composition	defect level above the valence band (measured) [eV]
Si (for Au)	0.39
GaAs (acceptor, attributed to Cu on Ga site related defects, for Cu)	0.5
Ge (acceptor, third of three levels, for Pt)	0.67
GaAs (H1 trap, apparent activation energy, suggested identity, for As vacancy-As interstitial pair)	0.25